Experimental results

Experiments find that RbF (film, 298 K) has a zone-centre TO phonon of 158 cm⁻¹.